{"formula": "Fe84Ga16 (along [111])", "source": "measured", "saturation magnetostriction [10⁻⁶]": -14}
{"formula": "Ni83.3Co0.8Mn13.7 (polycrystal, quenched, disordered, 90 K)", "source": "measured", "saturation magnetostriction [10⁻⁶]": -7.4}